Sm2O3 (ceramic) | experimental | Young's modulus 145 GPa
Ta (polycrystal, 473 K) | experimental | Young's modulus 176 GPa
Nb | experimental | Young's modulus 115 GPa
Mo (Im-3m, bcc) | experimental | Young's modulus 330 GPa